Reported measurements

ZnSO4(H2O)7 (at 589 nm, middle principal value) | lab-measured | refractive index 1.4801
Gd(BrO3)3(H2O)9 (at 589 nm, greatest principal value) | lab-measured | refractive index 1.603
NaAl(CO3)(OH)2 (at 589 nm, dawsonite, least principal value) | lab-measured | refractive index 1.466
Na8(Al8Si28O72)(H2O)26 (at 589 nm, barrerite, greatest principal value) | lab-measured | refractive index 1.489
(NH4)2MnF5 (at 656 nm, greatest principal value) | lab-measured | refractive index 1.491
Ca5(PO4)3(OH) (at 589 nm, hydroxylapatite, natural mineral, Holly Springs, in the basal plane) | lab-measured | refractive index 1.651
NaPO3 (at 589 nm, middle principal value) | lab-measured | refractive index 1.478
Sb2O4 (Pna21, at 589 nm, cervantite, least principal value) | lab-measured | refractive index 2
AlSb (long-wavelength electronic limit) | lab-measured | refractive index 3.14
CuGaSe2 (at 2000 nm, along c) | lab-measured | refractive index 2.751
Zr3N4 | lab-measured | refractive index 3.2
K2C2O6 (middle principal value) | lab-measured | refractive index 1.436